## MnTiO3 (ilmenite, incongruent)
Experimental results
melting point: 1400 °C

## Se
Experimental results
melting point: 225 °C

## YCl3
Experimental results
melting point: 720 °C

## K4MnCl6 (incongruent)
Experimental results
melting point: 448 °C

## Cu2In4Te7 (F-43m, sphalerite)
Experimental results
melting point: 795 °C

## Y5Si3 (congruent)
Experimental results
melting point: 1875 °C

## FeTiO3
Experimental results
melting point: 1400 °C

## NaBr(H2O)2 (monoclinic)
Experimental results
melting point: 50.7 °C